Laboratory data

Experiment gives MgF2 (P42/mnm, rutile) an electronic permittivity of 1.91.